Reported measurements

| compound | Curie temperature [K], measured |
|---|---|
| Y3Fe5O12 (Ia-3d, garnet) | 550 |
| Nd0.85K0.15MnO3 (Pnma, ceramic) | 122 |
| GdCo3 (amorphous, film) | 750 |
| Pr0.6Nd0.4Al2 (in 19 kOe field) | 55 |